Experimental results

Co3B7O13Cl by measurement -> Néel temperature 15 K
CaFe2As2 by measurement -> Néel temperature 172 K
HoMn2O5 by measurement -> Néel temperature 46 K
UAs by measurement -> Néel temperature 127 K